{"formula": "ScB2 (load 2 N, 298 K)", "source": "experimental", "microindentation hardness [GPa]": 17.4}
{"formula": "VN (fcc)", "source": "experimental", "microindentation hardness [GPa]": 15.2}
{"formula": "ZrB2", "source": "experimental", "microindentation hardness [GPa]": 22.5}
{"formula": "Al2O3 (R-3c, corundum, synthetic leucosapphire, load 0.98 N)", "source": "experimental", "microindentation hardness [GPa]": 24.674}
{"formula": "TiB2 (hexagonal)", "source": "experimental", "microindentation hardness [GPa]": 29}
{"formula": "Al2O3 (ceramic, about 0% porosity)", "source": "experimental", "microindentation hardness [GPa]": 24}
{"formula": "B4C (approximate)", "source": "experimental", "microindentation hardness [GPa]": 40}
{"formula": "AgGaSe2", "source": "experimental", "microindentation hardness [GPa]": 3.1}
{"formula": "FeB (load 1 N, 298 K)", "source": "experimental", "microindentation hardness [GPa]": 18.6}
{"formula": "TaC", "source": "experimental", "microindentation hardness [GPa]": 16}
{"formula": "CoSi2 (load 0.5 N, 293 K)", "source": "experimental", "microindentation hardness [GPa]": 8.89}
{"formula": "ZnS", "source": "experimental", "microindentation hardness [GPa]": 1.7}
{"formula": "HfSi2 (load 0.5 N, 293 K)", "source": "experimental", "microindentation hardness [GPa]": 9.12}
{"formula": "SiC", "source": "experimental", "microindentation hardness [GPa]": 28.2}
{"formula": "BaSi2 (load 0.5 N)", "source": "experimental", "microindentation hardness [GPa]": 9.11}
{"formula": "Al2O3 (corundum, load 0.98 N, indenter axis parallel to crystal axis)", "source": "experimental", "microindentation hardness [GPa]": 19.026}
{"formula": "Mo2B5 (hexagonal)", "source": "experimental", "microindentation hardness [GPa]": 32}
{"formula": "CuInSe2", "source": "experimental", "microindentation hardness [GPa]": 2.462}
{"formula": "Mo3Si", "source": "experimental", "microindentation hardness [GPa]": 13.1}
{"formula": "Mo5Si3", "source": "experimental", "microindentation hardness [GPa]": 11.7}
{"formula": "GaP (F-43m, sphalerite)", "source": "experimental", "microindentation hardness [GPa]": 9.45}
{"formula": "HfB2", "source": "experimental", "microindentation hardness [GPa]": 28}
{"formula": "ZrB2 (P6/mmm, ceramic, AlB2 type (C32))", "source": "experimental", "microindentation hardness [GPa]": 22.1}
{"formula": "TiC", "source": "experimental", "microindentation hardness [GPa]": 28}